MnF2 (298.15 K) | experimental | formation enthalpy -849.4 kJ/mol
BiI3 (R-3, trigonal, D0_5 type, 298.15 K) | experimental | formation enthalpy -150.6 kJ/mol
K2SO4 (Pnma, arcanite, orthorhombic, 298 K) | experimental | formation enthalpy -1433 kJ/mol
BiSe (298.15 K) | experimental | formation enthalpy -44 kJ/mol